[measured] Al0.2In0.8P (film, heavy hole, strained multiple quantum well, with InP): size of the valence band offset = 85 meV
[measured] HgTe (film, CdTe barrier between Hg0.78Cd0.22Te electrodes, with CdTe, HgTe's edge is higher, 300 K): size of the valence band offset = 390 meV
[measured] GaAs (film, lattice-matched, gap difference 483 meV minus measured conduction offset, with Ga0.5In0.5P, GaAs's edge is higher, 20 K): size of the valence band offset = 262 meV
[measured] InP (low temperature, 100 A single quantum well, with In0.62Ga0.38As0.835P0.165, In0.62Ga0.38As0.835P0.165's edge is higher): size of the valence band offset = 342 meV
[measured] Si0.5Ge0.5 (film, strained, on unstrained Si (y = 0), error 60 meV, with Si, Si0.5Ge0.5's edge is higher): size of the valence band offset = 360 meV
[measured] In0.52Al0.48As (approximate, type II alignment, with InP): size of the valence band offset = 160 meV
[measured] CdTe (film, zincblende, heavy-hole offset, MnTe strained to CdTe, with MnTe, CdTe's edge is higher): size of the valence band offset = 340 meV
[measured] In0.05Ga0.95As (heavy-hole band offset, InGaAs strained to GaAs, with GaAs): size of the valence band offset = 41 meV